Measured properties

Q: What refractive index has been measured for U(UO2)3(PO4)2(OH)6(H2O)2 (Fddd, at 589 nm, metavanmeersscheite, approximate, middle principal value)?
A: 1.68.

Q: What refractive index has been measured for KH2PO4 (at 450 nm, in the basal plane)?
A: 1.5188.

Q: What refractive index has been measured for LiRbB4O7 (at 633 nm, middle principal value, 298 K)?
A: 1.5361.

Task: give the experimental result for CdSe (at 1400 nm, along c).
Answer: refractive index 2.5133

Task: give the experimental result for Fe2O3 (R-3c, at 589 nm, corundum type, along c).
Answer: refractive index 2.96

Task: give the experimental result for AsS (at 671 nm, realgar, lithium light, middle principal value).
Answer: refractive index 2.59

Q: What refractive index has been measured for Na3Sc(SO4)3(H2O)5 (at 589 nm, crystals reported as optically biaxial, greatest principal value)?
A: 1.521.

Task: give the experimental result for Al2SiO5 (Pnnm, at 589 nm, andalusite, middle principal value).
Answer: refractive index 1.639

Q: What refractive index has been measured for BaSO4 (Pnma, at 656 nm, barite, least principal value)?
A: 1.6336.

Q: What refractive index has been measured for ZnO (mid-visible, 500-550 nm, bulk)?
A: 2.

Task: give the experimental result for NbSi2 (P6222, at 619.9 nm, C40, along c).
Answer: refractive index 3.614

Q: What refractive index has been measured for MgF2 (at 1080 nm, in the basal plane)?
A: 1.37.

Task: give the experimental result for LiAlSiO4 (at 589 nm, hexagonal scalenohedral, along c).
Answer: refractive index 1.583

Q: What refractive index has been measured for Al2O3 (R-3c, α (corundum), lightly Ti-doped (Ti:sapphire))?
A: 1.76.

Task: give the experimental result for GaSe (at 1150 nm, along c).
Answer: refractive index 2.541

Task: give the experimental result for InP (at 193 nm).
Answer: refractive index 1.49

Task: give the experimental result for SiO2 (amorphous, film, at 546.1 nm, thermal oxide, high growth temperature).
Answer: refractive index 1.462

Q: What refractive index has been measured for Y2O3 (ceramic, at 4000 nm, cubic)?
A: 1.859.

Task: give the experimental result for Fe3(PO4)2(OH)2(H2O)6 (at 589 nm, ferrostrunzite, greatest principal value).
Answer: refractive index 1.723

Q: What refractive index has been measured for Cu2Mg2(CO3)(OH)6(H2O)2 (at 589 nm, callaghanite, middle principal value)?
A: 1.653.

Task: give the experimental result for Ca0.809Sr0.191SiO3 (at 589 nm, 25 wt% SrSiO3, greatest principal value).
Answer: refractive index 1.651

Q: What refractive index has been measured for Rb2Mg(SO4)2(H2O)6 (monoclinic, least principal value)?
A: 1.467.

Q: What refractive index has been measured for KAl(SO4)2 (at 589 nm, along c)?
A: 1.533.

Q: What refractive index has been measured for Be3Al2Si6O18 (P6/mcc, at 589 nm, beryl)?
A: 1.58.